The band gap of CdLa₂S₄ is around 2.6 eV. For dirhodium trisulfide (Rh₂S₃), E_g = 0.8 eV. What is the band gap of SrGeOS₂? It is 3.9 eV. La₅Ti₂CuS₅O₇ has a 1.9 eV band gap.